{"formula": "FeTiNdO5 (Pbam)", "source": "measured", "Néel temperature [K]": 33}
{"formula": "NaCrO2 (ordered rock salt, approximate)", "source": "measured", "Néel temperature [K]": 40}
{"formula": "HoBa2Cu3O7 (ordering of the Ho sublattice, for Ho)", "source": "measured", "Néel temperature [K]": 0.2}
{"formula": "Mn0.8Ni0.2", "source": "measured", "Néel temperature [K]": 453}
{"formula": "TbCu3Fe4O12 (Im-3, A-site-ordered quadruple perovskite, coincides with Cu-Fe charge-transfer transition)", "source": "measured", "Néel temperature [K]": 240}
{"formula": "Tb0.7Y0.3 (extrapolated to 1 bar from high-pressure data)", "source": "measured", "Néel temperature [K]": 186}
{"formula": "Er2Ti2O7", "source": "measured", "Néel temperature [K]": 1.25}
{"formula": "Ce (β, ordering peak in mixed alpha-beta samples)", "source": "measured", "Néel temperature [K]": 12.5}
{"formula": "Dy3Al5O12 (Ia-3d, garnet)", "source": "measured", "Néel temperature [K]": 2.54}
{"formula": "Cr0.973Co0.027", "source": "measured", "Néel temperature [K]": 336}
{"formula": "LaFeO3 (orthorhombic perovskite)", "source": "measured", "Néel temperature [K]": 750}
{"formula": "NaVSe2 (type II, approximate; simultaneous first-order structural distortion)", "source": "measured", "Néel temperature [K]": 50}
{"formula": "K2MnF4", "source": "measured", "Néel temperature [K]": 42.3}
{"formula": "UOS", "source": "measured", "Néel temperature [K]": 55}
{"formula": "NiO", "source": "measured", "Néel temperature [K]": 523.15}
{"formula": "Eu0.99La0.01TiO3 (polycrystal)", "source": "measured", "Néel temperature [K]": 5.7}
{"formula": "CuBrLaNb2O7", "source": "measured", "Néel temperature [K]": 32}
{"formula": "CoSO4", "source": "measured", "Néel temperature [K]": 15.5}
{"formula": "VF2", "source": "measured", "Néel temperature [K]": 7}
{"formula": "FeF3", "source": "measured", "Néel temperature [K]": 362.4}
{"formula": "Dy (α, hexagonal sites)", "source": "measured", "Néel temperature [K]": 179}
{"formula": "CuCl2(H2O)2", "source": "measured", "Néel temperature [K]": 4.336}
{"formula": "Gd0.5Y0.5", "source": "measured", "Néel temperature [K]": 182}
{"formula": "CeCu2Ge2", "source": "measured", "Néel temperature [K]": 4.1}